- SiO2 (Si 2p, for Si): core-level binding energy (measured) 103.8 eV
- CuIn(Se0.7S0.3)2 (film, 2p3/2, for Cu): core-level binding energy (measured) 932.2 eV
- Nb2O5 (amorphous, Nb 3d doublet, higher-energy peak (3d3/2), for Nb): core-level binding energy (measured) 209.9 eV
- Pd (4p, for Pd): core-level binding energy (measured) 51.8 eV
- As (L2 (2p1/2), for As): core-level binding energy (measured) 1359 eV
- YBa2Cu3O7 (ceramic, orthorhombic, 2s, relative to Fermi level, oxygen content 7-δ, for O, 298 K): core-level binding energy (measured) 20 eV
- Cr(OH)3 (O 1s, for O): core-level binding energy (measured) 531.3 eV
- MnMoO4 (powder, 2p3/2, fresh catalyst, for Mn): core-level binding energy (measured) 641.56 eV
- Cr2O3 (α, Cr 2p3/2, for Cr): core-level binding energy (measured) 576.3 eV
- Ca (2p3/2, for Ca): core-level binding energy (measured) 346.2 eV
- V2O5 (film, orthorhombic, 2p3/2, for V): core-level binding energy (measured) 516.8 eV
- SiO2 (Si 2p3/2, for Si): core-level binding energy (measured) 103.3 eV